| compound | magnetic order, lab-measured |
|---|---|
| TlFeI3 (Pnma, orthorhombic) | antiferromagnetic |